Reported measurements

KAl3Si3O10(OH)2 (at 589 nm, muscovite, least principal value) by measurement -> refractive index 1.6